Laboratory data

Ge (acceptor, dislocation-free material, for divacancy-hydrogen complex (V2H)) by measurement -> defect level above the valence band 0.071 eV
Si (donor, pair axis along <100>, metastable, for Fe-Al pair) by measurement -> defect level above the valence band 0.13 eV
Si (acceptor, for Ti) by measurement -> defect level above the valence band 0.26 eV
Ge (double acceptor, upper level, quenched-in, for vacancy) by measurement -> defect level above the valence band 0.2 eV
GaAs (F-43m, zincblende, acceptor, for C) by measurement -> defect level above the valence band 0.026 eV
Si (majority-carrier trap, p-type Czochralski Si, for plate-like oxygen precipitate) by measurement -> defect level above the valence band 0.43 eV
GaAs (deep acceptor, thermal activation energy from slope of log(pT^-3/2), p = ni^2/n, for Cr) by measurement -> defect level above the valence band 0.79 eV
Si (donor-like, for Cu pair (1014 meV Cu photoluminescence centre)) by measurement -> defect level above the valence band 0.1 eV
Si (after electron irradiation, for trivacancy-oxygen complex O-V3) by measurement -> defect level above the valence band 0.4 eV
GaN (acceptor, one of five Zn levels, for Zn) by measurement -> defect level above the valence band 0.37 eV
Si (acceptor ionization energy, for Al) by measurement -> defect level above the valence band 0.068 eV
GaP (deep acceptor, Fe3+/Fe2+, thermal activation energy, p-type, for Fe) by measurement -> defect level above the valence band 0.7 eV
Ge (double acceptor, first level, for Hg) by measurement -> defect level above the valence band 0.087 eV
Si (triple donor, interstitial, for Sc) by measurement -> defect level above the valence band 0.2 eV
GaP (hole trap, thermal emission activation energy, for Ni) by measurement -> defect level above the valence band 0.95 eV
SiC (4H, deep donor, HK4 center, p-type, for carbon vacancy) by measurement -> defect level above the valence band 1.5 eV